Experiments find that Co (in tension) has a Young's modulus of 210 GPa.
Experiments find that Si (polycrystal, polysilicon, uncertainty 10 GPa, 298 K) has a Young's modulus of 170 GPa.